Measured properties

As measured, ZrC (Fm-3m, NaCl type (B1), 773 K) is found to have a resistivity of 97 μΩ cm.